Laboratory data

formula, source, Poisson's ratio
"CsI (polycrystal, cubic, 293 K)", measured, 0.27
W, measured, 0.26
Cu (fcc), measured, 0.33
"Al2O3 (ceramic, 99.9% purity, about 99% dense)", measured, 0.25
"W (polycrystal, commercially pure, 298 K)", measured, 0.28
Gd3Sc2Ga3O12 (garnet), measured, 0.28
"LiCl (Fm-3m, rock salt, Hill average of single-crystal constants, 295 K)", measured, 0.25
"Mg2SiO4 (isotropic aggregate average, 1000 K)", measured, 0.24
Ba8Au6Ge40 (298 K), measured, 0.26